Reported measurements

When SiO2 (P42/mnm, rutile type) is measured, the pressure derivative of the bulk modulus is 5.